Laboratory data

composition, source, refractive index
"(CaSiO3)(CaCO3)(CaSO4)(H2O)15 (at 589 nm, thaumasite, relative to air, along c)", lab-measured, 1.468
"Al2O3 (ruby, ruby, Cr-doped)", lab-measured, 1.77
"VOSO4(H2O)6 (at 589 nm, stanleyite, least principal value)", lab-measured, 1.505
"PbS2O6(H2O)4 (at 589 nm, in the basal plane)", lab-measured, 1.6366
"Al2O3 (film, approximate)", lab-measured, 1.78
"KH2PO4 (I-42d, at 632.8 nm, tetragonal, in the basal plane)", lab-measured, 1.5074
"Ca2Mg5Si8O22(OH)2 (at 589 nm, tremolite, natural, about 5 wt% pargasite silicate, middle principal value)", lab-measured, 1.6133
"SrZnF4 (at 589 nm, along c)", lab-measured, 1.446
"NaFe3Al6Si6B3O30F (R3m, at 589 nm, buergerite, in the basal plane)", lab-measured, 1.735
"Na2HPO4(H2O)12 (at 535 nm, greatest principal value)", lab-measured, 1.4402
"W (at 10600 nm, 298 K)", lab-measured, 9
"CaCO3 (R-3c, at 1682 nm, calcite, in the basal plane)", lab-measured, 1.6313
"SiC (at 589 nm, moissanite, hexagonal, greatest principal value)", lab-measured, 2.691
"ZnS (powder, typical pigment, single average value)", lab-measured, 2.37
"KAlSi3O8 (at 589 nm, orthoclase, average over directions)", lab-measured, 1.525
ZnSe (infrared), lab-measured, 2.4
"Mg2(UO2)6(SO4)3(OH)10(H2O)16 (at 589 nm, magnesium zippeite, single value)", lab-measured, 1.75
ZnS (at 1100 nm), lab-measured, 2.29
"NaAlSiO4 (at 589 nm, low carnegieite, triclinic, least principal value)", lab-measured, 1.509
"Al2SiO4F2 (at 589 nm, topaz, mean index)", lab-measured, 1.62
"CeO2 (film, at 550 nm, substrate at 30 C)", lab-measured, 2.2
"SiO2 (amorphous, at 610 nm, fused quartz, 298 K)", lab-measured, 1.456
"CaCO3 (powder, average over directions)", lab-measured, 1.6
"LiNbO3 (R3c, at 600 nm, in the basal plane, 298 K)", lab-measured, 2.3002
"ZnO (at 450 nm, hexagonal (6mm), along c)", lab-measured, 2.123
"Ca2Mg5Si8O22(OH)2 (at 589 nm, tremolite, greatest principal value)", lab-measured, 1.635
"Na4B10O17(H2O)7 (at 589 nm, ezcurrite, least principal value)", lab-measured, 1.468
"NaAlSi3O8 (P-1, at 589 nm, albite, low temperature modification, natural mineral, 0-10 mol% anorthite, greatest principal value)", lab-measured, 1.5388
"NiSeO4(H2O)6 (at 656 nm, in the basal plane)", lab-measured, 1.5357
"Al2(SO4)(OH)4(H2O)5 (at 589 nm, meta-aluminite, greatest principal value)", lab-measured, 1.513
"Na2SiO3(H2O)8 (at 589 nm, greatest principal value)", lab-measured, 1.465
"As2S3 (amorphous, at 587.6 nm)", lab-measured, 2.6415